Measurements on Ir (empirical, from tunnelling, Tc and specific heat) yield an electron–phonon coupling constant of 0.34. Measurements on Ga (point-contact (transport-like) lambda, free-electron model) yield an electron–phonon coupling constant of 0.31. Measurements on Nb0.1Mo0.9 (bcc, from measured Tc with mu* = 0.13, McMillan) yield an electron–phonon coupling constant of 0.36. Measurements on Tc (McMillan) yield an electron–phonon coupling constant of 0.66.